What is the bandgap of UFe2Si2? It has none, as it is a metal. For URu2Si2, the bandgap is zero.